Measured properties

Ca | measured | elastic constant C11 23 GPa
CaF2 (cubic, 298 K) | measured | elastic constant C11 164 GPa
Gd3Ga5O12 (garnet, 293 K) | measured | elastic constant C11 286 GPa
RbI (295 K) | measured | elastic constant C11 26 GPa
ZnS (cubic, adiabatic, 298 K) | measured | elastic constant C11 98 GPa
SiO2 (quartz, 298 K) | measured | elastic constant C11 87 GPa
Pb0.8513Tl0.1487 (296 K) | measured | elastic constant C11 47 GPa
SiO2 (α, 298 K) | measured | elastic constant C11 87 GPa
ZnO (Li-doped, high resistivity, 800 C annealed) | measured | elastic constant C11 210 GPa
KF | measured | elastic constant C11 66 GPa
KCl0.205Br0.795 (298 K) | measured | elastic constant C11 35 GPa
NaCl (300 K) | measured | elastic constant C11 50 GPa